Reported measurements

Task: give the experimental result for LiF (298 K).
Answer: heat capacity 10.04 cal/(mol K)